Values from experiment

ZrO0.46 (298 K) | experimental | formation enthalpy -268.37 kJ/mol
Cu2SO5 (298 K) | experimental | formation enthalpy -927.6 kJ/mol
BiI3 (hexagonal, 298 K) | experimental | formation enthalpy -150.6 kJ/mol
CaCrO4 (tetragonal) | experimental | formation enthalpy -1379 kJ/mol